When LiNbO3 (at 500 nm, in the basal plane) is measured, the refractive index is 2.344. When CoSO4(H2O)7 (at 589 nm, greatest principal value) is measured, the refractive index is 1.4885. When CuSO4 (at 589 nm, middle principal value, 298 K) is measured, the refractive index is 1.733. Researchers measured Re (at 590 nm, along c) and found that its refractive index is 3.03. When Cu (at 500 nm) is measured, the refractive index is 1.13. Researchers measured CaMoO4 (I41/a, at 533 nm, powellite, artificial, in the basal plane) and found that its refractive index is 1.982. Researchers measured CuFe6(PO4)4(OH)8(H2O)4 (at 589 nm, chalcosiderite, greatest principal value) and found that its refractive index is 1.844. Researchers measured MgF2 (sellaite) and found that its refractive index is 1.38. Researchers measured CaFeSi2O6 (at 589 nm, hedenbergite, greatest principal value) and found that its refractive index is 1.746. Researchers measured Mg2CO3(OH)2(H2O)3 (artinite, single tabulated value) and found that its refractive index is 1.534. When K2CO3 (at 589 nm, monoclinic, single value listed) is measured, the refractive index is 1.531. Researchers measured CaSiO3 (at 589 nm, wollastonite, greatest principal value, 298 K) and found that its refractive index is 1.631.